Laboratory data

PuAl4 (UAl4 type) | measured | unit cell a = 4.387 Å, b = 6.262 Å, c = 13.714 Å
Ca2Mn5Be4P6O24(OH)4(H2O)6 (roscherite) | measured | unit cell a = 15.874 Å, b = 11.854 Å, c = 6.605 Å
BaB6 (Pm-3m, CaB6 type, 300 K) | measured | unit cell a = 4.271 Å
ZnCo2Ge (Fm-3m, MnCu2Al type) | measured | unit cell a = 5.74 Å
PbO (red, tetragonal) | measured | unit cell c = 5.02 Å
Cd3Ga2Ge3O12 (Ia-3d, garnet) | measured | unit cell a = 12.19 Å
NiCr2O4 (Fd-3m) | measured | unit cell a = 8.328 Å
MnSO4(H2O)7 (mallardite) | measured | unit cell a = 14.15 Å, b = 6.5 Å, c = 11.06 Å
AgGaSe2 | measured | unit cell c = 10.88 Å
Sc2Te3 (hR6.7) | measured | unit cell a = 4.109 Å, c = 40.59 Å
CoSO4 (α) | measured | unit cell a = 5.198 Å, b = 7.871 Å, c = 6.522 Å
Ag2Te (I, cubic, 1098 K) | measured | unit cell a = 5.29 Å
Se(SeCN)2 (orthorhombic) | measured | unit cell a = 10.07 Å, b = 13.35 Å, c = 4.48 Å
Ca2Nd3(SiO4)2(PO4)O (apatite) | measured | unit cell a = 9.51 Å, c = 6.97 Å
SmCoO3 (cubic perovskite) | measured | unit cell a = 3.75 Å
K3Ir(NO2)6 (J2_1 or related) | measured | unit cell a = 10.58 Å
Ti2.67S4 (P63mc, 4H) | measured | unit cell c = 11.45 Å
Li2B4O7 | measured | unit cell a = 9.47 Å
Y3Ga3In2O12 (Ia-3d, garnet) | measured | unit cell a = 12.543 Å
NaCl (Fm-3m, powder, FCC) | measured | unit cell a = 5.64 Å
Cu2S (chalcocite, hexagonal, high-temperature polymorph, above 103 C) | measured | unit cell a = 3.95 Å, c = 6.75 Å
Cu2SnS3 (tetragonal) | measured | unit cell c = 10.824 Å
YBa2Cu3O6.67 (orthorhombic) | measured | unit cell a = 3.829 Å, b = 3.882 Å, c = 11.715 Å
C50.4AuCl3 (stage 4 graphite intercalation compound, c-axis identity period (layer repeat)) | measured | unit cell c = 16.85 Å
La0.67Ba0.33CoO3 (ceramic, cubic perovskite, pseudocubic cell, slight rhombohedral distortion, oxygen content nominal) | measured | unit cell a = 3.846 Å
TlTe (body-centred tetragonal) | measured | unit cell a = 12.95 Å, c = 6.175 Å
CoSi2Se4 (monoclinic) | measured | unit cell a = 5.945 Å, b = 3.586 Å, c = 11.108 Å
Nb0.5Re0.5 (P42/mnm, σ) | measured | unit cell a = 9.72 Å, c = 5.07 Å
Zr91Sc16Y2O209 (t' (tetragonal), pseudo-cubic fluorite-type cell) | measured | unit cell a = 5.092 Å, c = 5.128 Å
TeMo5O16 (monoclinic, approximate value) | measured | unit cell a = 10 Å, b = 14.43 Å, c = 8.16 Å
Ba(Ni0.5U0.5)O3 (perovskite, (NH4)3FeF6 type) | measured | unit cell a = 8.336 Å
HoCeS3 (CeTmS3 type, monoclinic, angle is gamma) | measured | unit cell a = 11.08 Å, b = 21.33 Å, c = 3.98 Å